Values from experiment

| formula | shear modulus [GPa], experimental |
|---|---|
| CaMg(CO3)2 (dolomite, isotropic polycrystalline average) | 50 |
| RbMnF3 (perovskite) | 34 |
| Si (derived from measured stiffness coefficients, along [100]) | 79 |
| Au (Fm-3m, fcc) | 29 |
| Tb (hcp) | 22 |
| W (polycrystal, torsion modulus, 293 K) | 165 |
| Al (polycrystal, 99.996% Al, annealed) | 26 |
| H2O (ice) | 3.7 |
| In | 3.8 |
| TeO2 (tetragonal, Hill average from single-crystal constants, 298 K) | 20 |
| SiC (ceramic, α, extrapolated to zero porosity) | 191 |
| NaCl (Fm-3m, rock salt, Hill average of measured single-crystal constants, 300 K) | 15 |
| Sc | 31 |
| Cu (fcc) | 46 |
| SiO2 (P3221, α-quartz, isotropic average) | 44 |
| Co (averaged experimental value referred to 0 K, 0 K) | 77 |
| Ni (Voigt-Reuss-Hill average, 298 K) | 88 |
| PbCl2 (orthorhombic, isotropic Hill average from single-crystal elastic constants, 298 K) | 10 |
| Ge (Fd-3m, diamond, isotropic polycrystal average) | 57 |
| CaCO3 (R-3c, calcite) | 30 |
| CaF2 (polycrystal) | 41 |
| TaC | 221 |
| CaO (isotropic average, 900 K) | 72 |
| Ir (fcc) | 220 |
| Ni (wrought) | 69 |
| Pt | 65 |
| MgAl2O4 (ceramic, extrapolated to zero porosity, 298 K) | 112 |
| NaCl (polycrystal, cubic, polycrystal average from single-crystal data, 293 K) | 15 |
| CaCO3 (R-3c, calcite) | 32 |
| Pt (298 K) | 67 |
| Al2O3 (R-3c, α-alumina structure, dislocation shear modulus from single-crystal stiffnesses, not isotropic average, 300 K) | 155 |
| B | 203 |